{"formula": "LiGaO2 (mm2)", "source": "experimental", "piezoelectric coefficient d24 [pC/N]": -5}